Experimental results

- Po (for Po-Po): bond length (experimental) 3.4 Å
- LiFe(WO4)2 (C2/c, shortest of six distances, for W-O): bond length (experimental) 1.8 Å